{"formula": "GaAs (film, 4e+16 carriers per cm³, n-type, MOCVD, V/III 4, 77 K)", "source": "experimental", "electron mobility [cm²/(V s)]": 1910}
{"formula": "TlBiTe2 (R-3m, 5e+19 carriers per cm³, rhombohedral, highly degenerate, Hall, 300 K)", "source": "experimental", "electron mobility [cm²/(V s)]": 64}
{"formula": "GaN (peak value over temperature, HVPE-grown, n-type, Hall)", "source": "experimental", "electron mobility [cm²/(V s)]": 7390}
{"formula": "In2O3 (film, F-doped, annealed at 450 C)", "source": "experimental", "electron mobility [cm²/(V s)]": 13}